Measured properties

By experiment, one obtains for CdS (for longitudinal acoustic mode, 300 K) a static permittivity of 9.53. By experiment, one obtains for SiO2 (amorphous, film, plasma CVD, 10-20 um thick, 298 K) a static permittivity of 4.